| composition | refractive index, lab-measured |
|---|---|
| SiO2 (at 199 nm, quartz, relative to air, in the basal plane, 288 K) | 1.6509 |
| CsTm(SO4)2(H2O)4 (P21/c, at 435 nm, greatest principal value) | 1.564 |
| RbAlSi2O6(H2O) (at 589 nm, in the basal plane) | 1.521 |
| Ce (at 578 nm, in vacuum) | 1.91 |